Measured properties

Cu16Sn84 (amorphous, metallic glass) by measurement -> superconducting temperature 6.2 K
BiIn2 (P6/mmm, C32) by measurement -> superconducting temperature 5.6 K